Values from experiment

As measured, UBi (298 K) is found to have a formation enthalpy of -73.6 kJ/mol.

As measured, ErI3 (298 K) is found to have a formation enthalpy of -587 kJ/mol.

CdBr2 (298 K) was studied experimentally, and its formation enthalpy equals -314.8 kJ/mol.

WOCl4 (298 K) was studied experimentally, and its formation enthalpy equals -671 kJ/mol.